- CaMnSi2O6 (johannsenite): density (experimental) 3.4 g/cm³